Values from experiment

ZnS (P63mc, wurtzite, 298 K) by measurement -> formation enthalpy -194.81 kJ/mol
MgCr2O4 (298 K) by measurement -> formation enthalpy -1771.1 kJ/mol
NaAlSi3O8 (high albite, 298 K) by measurement -> formation enthalpy -3911 kJ/mol
PbCl2 (298 K) by measurement -> formation enthalpy -360.66 kJ/mol
RbBrO3 (298 K) by measurement -> formation enthalpy -367.27 kJ/mol
CuCl2 (298 K) by measurement -> formation enthalpy -220 kJ/mol
CoF2 (298 K) by measurement -> formation enthalpy -692 kJ/mol
RbBr (298 K) by measurement -> formation enthalpy -389 kJ/mol
ZnSO4 (298 K) by measurement -> formation enthalpy -981.8 kJ/mol
Se (amorphous, relative to trigonal Se) by measurement -> formation enthalpy 5 kJ/mol
KBH4 (298.15 K) by measurement -> formation enthalpy -226.9 kJ/mol
RbClO3 (298 K) by measurement -> formation enthalpy -402.9 kJ/mol
NaHg (298 K) by measurement -> formation enthalpy -42.6 kJ/mol
EuSe (Fm-3m, rock-salt, 298 K) by measurement -> formation enthalpy -392.4 kJ/mol
NaAlSi3O8 (albite, 298.15 K) by measurement -> formation enthalpy -3931.6 kJ/mol
SnS2 (P-3m1, hexagonal, 298.15 K) by measurement -> formation enthalpy -153.6 kJ/mol